compound & method & refractive index \\
\hline
BaAl2(PO4)2(OH)2 (at 589 nm, greatest principal value) & experiment & 1.7 \\
Na4(SO4)(CO3) (at 589 nm, burkeite, greatest principal value) & experiment & 1.5 \\
CsI (at 10000 nm) & experiment & 1.7 \\
Y2(SO4)3(H2O)8 (monoclinic) & experiment & 1.5 \\
KMg3(OH)2Si3AlO10 (at 589 nm, phlogopite, greatest principal value) & experiment & 1.6 \\
PbTe (film, infrared, transparent range 3.4-30 um) & experiment & 5.5 \\
SnSe2 (in the basal plane) & experiment & 3.3 \\
KH2PO4 (at 632.816 nm, tetragonal, along c) & experiment & 1.5 \\
NiSO4(H2O)7 (P212121, at 589 nm, morenosite, least principal value) & experiment & 1.5 \\
Zn4O(PO4)2 (at 589 nm, least principal value) & experiment & 1.6 \\
CaB2Si2O8 (at 671 nm, danburite, greatest principal value) & experiment & 1.6 \\
SiC (at 532.1 nm, in the basal plane) & experiment & 2.7 \\
SnO2 (film, rf sputtered in Ar + 28% O2) & experiment & 1.9 \\
KCa4FSi8O20(H2O)8 (apophyllite, Tl light, sample isotropic in Na light, along c) & experiment & 1.5 \\
FeOHSO4(H2O)3 (at 589 nm, least principal value) & experiment & 1.5 \\
Be3Al2Si6O18 (at 589 nm, beryl, natural emerald, Cr/V-bearing, along c) & experiment & 1.6 \\
Cu2As2O7(H2O)3 (at 589 nm, geminite, greatest principal value) & experiment & 1.8 \\
CaAl2Si7O18(H2O)6 (at 589 nm, heulandite, least principal value) & experiment & 1.5 \\
ZnO (P63mc, at 656.3 nm, zincite, along c) & experiment & 2 \\
CaAl4O7 (at 589 nm, β, probably orthorhombic, least principal value) & experiment & 1.7 \\
FeCr2O4 (at 589 nm, chromite, cubic) & experiment & 2.1 \\
GaAs (at 10000 nm) & experiment & 3.3 \\
MgCl2(H2O)6 (C2/m, at 589 nm, bischofite, middle principal value, 298 K) & experiment & 1.5 \\
La2S3 (at 589 nm, only one index listed) & experiment & 2.9 \\
NaPO3 (amorphous, at 546.1 nm) & experiment & 1.5 \\
Mg3Si4O10(OH)2 (talc) & experiment & 1.6 \\
Si (at 800 nm) & experiment & 3.7 \\
Al4(PO4)3(OH)3 (at 589 nm, trolleite, middle principal value) & experiment & 1.6 \\
CoGa2O4 (Fd-3m, at 800 nm, spinel) & experiment & 2 \\
CaAl2Si4O12(H2O)6 (at 589 nm, chabazite, single value) & experiment & 1.5 \\
NaSiAlO4 (at 589 nm, nepheline, along c) & experiment & 1.5 \\
RbH2PO4 (at 650 nm, along c) & experiment & 1.5 \\